{"formula": "CaHfO3 (298 to 1273 K)", "source": "experimental", "linear thermal expansion coefficient [10⁻⁶/K]": 7.28}
{"formula": "Mg (273 to 673 K)", "source": "experimental", "linear thermal expansion coefficient [10⁻⁶/K]": 30}
{"formula": "SiC (α)", "source": "experimental", "linear thermal expansion coefficient [10⁻⁶/K]": 4.02}
{"formula": "SiO2 (polycrystal, α, 298 to 773 K)", "source": "experimental", "linear thermal expansion coefficient [10⁻⁶/K]": 19.4}
{"formula": "B4C (ceramic, hot pressed)", "source": "experimental", "linear thermal expansion coefficient [10⁻⁶/K]": 3.3}
{"formula": "LiGaO2 (orthorhombic, along [010])", "source": "experimental", "linear thermal expansion coefficient [10⁻⁶/K]": 11}
{"formula": "ErBi (300 K)", "source": "experimental", "linear thermal expansion coefficient [10⁻⁶/K]": 10.8}
{"formula": "Al2O3 (γ, typical approximate value, washcoat material)", "source": "experimental", "linear thermal expansion coefficient [10⁻⁶/K]": 8}
{"formula": "Al2O3 (ceramic, α, indicative value)", "source": "experimental", "linear thermal expansion coefficient [10⁻⁶/K]": 8.5}
{"formula": "BeO (ceramic, substrate ceramic)", "source": "experimental", "linear thermal expansion coefficient [10⁻⁶/K]": 8.4}
{"formula": "CsNaCaTh(Si8O20) (tetragonal, along a, 573 K)", "source": "experimental", "linear thermal expansion coefficient [10⁻⁶/K]": 1.4}
{"formula": "ZrN (mean over unstated temperature range)", "source": "experimental", "linear thermal expansion coefficient [10⁻⁶/K]": 7.2}
{"formula": "Ho2O3 (Ia-3, C-type rare earth, approximate common value for several sesquioxides, 933 to 1803 K)", "source": "experimental", "linear thermal expansion coefficient [10⁻⁶/K]": 9.4}
{"formula": "Cr2B (298 K)", "source": "experimental", "linear thermal expansion coefficient [10⁻⁶/K]": 13.8}
{"formula": "Sn (293 to 373 K)", "source": "experimental", "linear thermal expansion coefficient [10⁻⁶/K]": 21.6}
{"formula": "CaO (ceramic, average)", "source": "experimental", "linear thermal expansion coefficient [10⁻⁶/K]": 14}